| Compound | Bandgap (eV) |
|---|---|
| Cu2ZnGeSe4 | 1.63 |
| BaZnSnS4 | 3.25 |